Values from experiment

Researchers measured Fe2O3 (maghemite (γ), 50 g load) and found that its Vickers hardness is 412 kgf/mm².

When CuAu (P4/mmm, tetraauricupride, 20 g load, natural mineral grains) is measured, the Vickers hardness is 294 kgf/mm².

When Al2O3 (R-3c, ceramic, corundum, 99.9% alumina) is measured, the Vickers hardness is 1500 kgf/mm².

Researchers measured Pt0.9644Ag0.0356 (polycrystal, solution treated and water quenched) and found that its Vickers hardness is 97 kgf/mm².

When TiO2 (film, plasma-sprayed coating, 6.0% porosity) is measured, the Vickers hardness is 910 kgf/mm².

Researchers measured Ti (powder, commercially pure, gas-atomized spherical powder) and found that its Vickers hardness is 141 kgf/mm².

Researchers measured TiN (film, 200 gf load, indent measured by SEM, 9.5 um reactively sputtered coating) and found that its Vickers hardness is 2390 kgf/mm².

Researchers measured AlN (hexagonal) and found that its Vickers hardness is 1230 kgf/mm².

When WB2 (microhardness, load-dependent, approximate guide value) is measured, the Vickers hardness is 2530 kgf/mm².

When Al2O3 (293 K) is measured, the Vickers hardness is 3000 kgf/mm².

When TaC (Fm-3m, rock-salt, 50 g load) is measured, the Vickers hardness is 1790 kgf/mm².

Researchers measured Ag3AsS3 (proustite, natural mineral, mean) and found that its Vickers hardness is 123 kgf/mm².